Reported measurements

compound & method & density [g/cm³] \\
\hline
C (graphite, ideal crystal density) & experiment & 2.3 \\
FeAl (B2) & experiment & 5.6 \\
SrFe2As2 (I4/mmm, ThCr2Si2 type, 250 K) & experiment & 6.1 \\
Co2TiO4 (Fd-3m, spinel) & experiment & 5.1 \\
LiH (92.5% 7Li, 298 K) & experiment & 0.78 \\
Li2TiO3 (C2/c) & experiment & 3.4 \\
CaSO4 (anhydrite III, hexagonal) & experiment & 2.6 \\
Bi (metallic, trigonal) & experiment & 9.8 \\
Pb5Fe2(VO4)2O4 (P21/m, heyite, calculated from X-ray cell) & experiment & 6.3 \\
Ti2GeC (P63/mmc, theoretical density from lattice parameters) & experiment & 5.7 \\
CuH (298 K) & experiment & 6.4 \\
HfSe2 (hexagonal) & experiment & 7.5 \\
CaF2 (298 K) & experiment & 3.2 \\
MgHPO4(H2O)3 (288 K) & experiment & 2.1 \\
Hg(SCN)2 & experiment & 3.7 \\
Kr (Fm-3m, fcc) & experiment & 3 \\
B (293 K) & experiment & 2.3 \\
MnO(OH) (manganite, specific gravity of mineral) & experiment & 4.3 \\
Am2O3 (β, cubic) & experiment & 11 \\
NH4MgPO4(H2O) (dittmarite, calculated crystallographic density) & experiment & 2.2 \\
Cu (fcc, 298 K) & experiment & 9 \\
CdYb4Se7 (C2/m, monoclinic) & experiment & 7.2 \\
CaS & experiment & 2.6 \\
Ag0.93Cu1.07S (I, cubic, 469 K) & experiment & 6.3 \\
K3CoF6 & experiment & 3.1 \\
Cu2HgI4 (α, tetragonal) & experiment & 6.1 \\
MnSeI2 (amorphous, dark grey X-ray amorphous form) & experiment & 3.8 \\
As (grey) & experiment & 5.7 \\
Mg3Al2Si3O12 (Ia-3d, pyrope (garnet), printed as specific gravity) & experiment & 3.5 \\
Ti2O3 (R-3c, corundum type, 298 K) & experiment & 4.6 \\
NaBr (Fm-3m, NaCl type) & experiment & 3.2 \\
NbC (Fm-3m, NaCl type) & experiment & 7.8 \\